Experimental results

Er by measurement -> magnetic order ferromagnetic
VUS3 by measurement -> magnetic order antiferromagnetic
Ni85.05P14.95 (amorphous, weak itinerant) by measurement -> magnetic order ferromagnetic
USnTe (P4/nmm, ZrSiS type) by measurement -> magnetic order antiferromagnetic